Task: give the experimental result for CdInS2 (tetragonal (β), theoretical density from lattice parameters).
Answer: density 4.421 g/cm³

Q: What density has been measured for MgCO3(H2O)3?
A: 1.8 g/cm³.

Task: give the experimental result for HgSe (F-43m, ZnS type).
Answer: density 8.266 g/cm³

Q: What density has been measured for YbF3 (orthorhombic)?
A: 8.168 g/cm³.

Q: What density has been measured for CaWO4 (I41/a, scheelite, specific gravity of natural mineral)?
A: 6.12 g/cm³.

Task: give the experimental result for Ca2Al(OH)6NO3(H2O)2 (nitroaluminate AFm).
Answer: density 2.07 g/cm³

Q: What density has been measured for Mn3O4 (hausmannite, given as specific gravity)?
A: 4.84 g/cm³.

Task: give the experimental result for HgS (F-43m, metacinnabar).
Answer: density 7.8 g/cm³

Q: What density has been measured for PbF2 (293 K)?
A: 8.37 g/cm³.

Q: What density has been measured for CrSi2 (P6222, C40)?
A: 4.98 g/cm³.

Task: give the experimental result for Pb0.92La0.08Zr0.4Ti0.6O3 (ceramic).
Answer: density 7.8 g/cm³

Task: give the experimental result for VN (cubic).
Answer: density 6.13 g/cm³

Q: What density has been measured for PbTlCuAs2S5 (P-1, wallisite, calculated from X-ray cell)?
A: 5.71 g/cm³.

Task: give the experimental result for ZnCl2.
Answer: density 2.98 g/cm³

Q: What density has been measured for TiO2 (α)?
A: 4.14 g/cm³.

Q: What density has been measured for Si (lightly doped, 300 K)?
A: 2.33 g/cm³.

Q: What density has been measured for IrP2 (P21/c, 300 K)?
A: 9.32 g/cm³.

Task: give the experimental result for (NH4)2Mg(SO4)2(H2O)6 (P21/c, boussingaultite, synthetic).
Answer: density 1.722 g/cm³

Task: give the experimental result for Rh (rounded value, 298 K).
Answer: density 12.4 g/cm³

Task: give the experimental result for MnO (Fm-3m, halite, calculated from molar volume).
Answer: density 5.37 g/cm³

Q: What density has been measured for Ti2O3 (hexagonal, theoretical density)?
A: 4.6 g/cm³.

Task: give the experimental result for ZrO2 (monoclinic).
Answer: density 5.7 g/cm³

Q: What density has been measured for ZrN (Fm-3m, B1)?
A: 7.09 g/cm³.

Q: What density has been measured for CaB2O4 (calciborite)?
A: 2.88 g/cm³.